Measured properties

Gd2(MoO4)3 was studied experimentally, and its elastic constant C23 equals 27 GPa.